Laboratory data

BaAl2Si2O8 (C2/c, at 589 nm, celsian, synthetic end member, middle principal value) | lab-measured | refractive index 1.593
BaAl2Si3O10(H2O)4 (at 589 nm, eddingtonite, middle principal value) | lab-measured | refractive index 1.553
CaFe2H8(AsO4)2(MoO4)5(H2O)10 (at 589 nm, betpakdalite, middle principal value) | lab-measured | refractive index 1.821
LiAlPO4F (at 589 nm, amblygonite, middle principal value) | lab-measured | refractive index 1.593
Fe2Al4O3(SiO3)5 (at 589 nm, least principal value) | lab-measured | refractive index 1.551
Al2O3 (film, at 633 nm, sputtered) | lab-measured | refractive index 1.66
BaBe2Si2O7 (at 589 nm, barylite, orthorhombic, single value) | lab-measured | refractive index 1.7
MnO (Fm-3m, at 589 nm, rock-salt) | lab-measured | refractive index 2.18
K3Li2Nb5O15 (at 633 nm, tetragonal tungsten bronze, along c, 298 K) | lab-measured | refractive index 2.163
NaKCu3O(SO4)3 (C2/c, at 589 nm, euchlorine, middle principal value) | lab-measured | refractive index 1.605
CaPd(CN)4(H2O)5 (at 541 nm, orthorhombic, least principal value) | lab-measured | refractive index 1.549
Co3(AsO4)2(H2O)8 (C2/m, at 589 nm, erythrite, least principal value) | lab-measured | refractive index 1.629